According to lab measurements, NaBr (for Na-Br, 298 K) has a bond length of 2.981 Å. According to lab measurements, In2O3 (Ia-3, bixbyite, In2 site, longest of three distances, for In-O) has a bond length of 2.23 Å.